Values from experiment

Q: What isomer shift has been measured for Fe2(PO4)O (α, Fe(II) site, relative to α-iron, for Fe, 100 K)?
A: 1.223 mm/s.

Task: give the experimental result for Fe3O4 (Fd-3m, magnetite, relative to Fe, tetrahedral A site, for Fe, 296 K).
Answer: isomer shift 0.266 mm/s

Q: What isomer shift has been measured for FeN0.111 (austenite (fcc), vs α-Fe at RT; Fe with 2 N in first shell, m in second; ordered-structure fit, for Fe)?
A: 0.2 mm/s.

Q: What isomer shift has been measured for NaTaO3 (relative to 181W in single-crystal W source, for Ta, 298 K)?
A: -13.26 mm/s.